Reported measurements

In the laboratory, Pt0.909Rh0.091 (liquidus, 5 wt% Rh) shows a melting point of 1820 °C.
According to lab measurements, V2O5 (approximate value) has a melting point of 650 °C.
According to lab measurements, Cd4GeSe6 (incongruent) has a melting point of 863 °C.
According to lab measurements, MgCl2(H2O)12 (incongruent) has a melting point of -16 °C.
According to lab measurements, Ho (hexagonal close-packed) has a melting point of 1470 °C.
In the laboratory, MnGeO3 (Pbca, enstatite type (orthopyroxene), incongruent) shows a melting point of 1290 °C.
In the laboratory, TlI (α) shows a melting point of 438 °C.
According to lab measurements, KCN has a melting point of 635 °C.